Experiment gives TiO2 (I41/amd, anatase) a birefringence of 0.056.
Experiments find that Zn4Si2O7(OH)2(H2O) (at 589 nm, hemimorphite) has a birefringence of 0.022.
Experiments find that Ca4Al6O13(H2O)3 (biaxial, nZ - nX) has a birefringence of 0.005.
Experiments find that AlPO4(H2O)2 (Pbca, at 589 nm, variscite) has a birefringence of 0.031.